{"formula": "TiO2 (P42/mnm, rutile, derived from Au barrier height, assuming effective mass 9 m0)", "source": "measured", "electron affinity [eV]": 4}
{"formula": "Cu2S", "source": "measured", "electron affinity [eV]": 4.4}
{"formula": "Ga2O3 (β, approximate, unintentionally doped)", "source": "measured", "electron affinity [eV]": 4}
{"formula": "AlSb (approximate value)", "source": "measured", "electron affinity [eV]": 3.64}
{"formula": "SnO2", "source": "measured", "electron affinity [eV]": 4.9}
{"formula": "CuInSe2 (I-42d, chalcopyrite)", "source": "measured", "electron affinity [eV]": 4.48}
{"formula": "Ga2O3 (C2/m, β)", "source": "measured", "electron affinity [eV]": 3.5}
{"formula": "SiC (F-43m, 3C)", "source": "measured", "electron affinity [eV]": 3.8}